Reported measurements

[experimental] CsNiCl3 (hexagonal ABX3, quasi-one-dimensional, three-dimensional order below 4.85 K): magnetic order = antiferromagnetic
[experimental] MnO2 (β, bulk): magnetic order = antiferromagnetic
[experimental] LuCrO3 (canted): magnetic order = antiferromagnetic
[experimental] La2Ni7 (P63/mmc): magnetic order = antiferromagnetic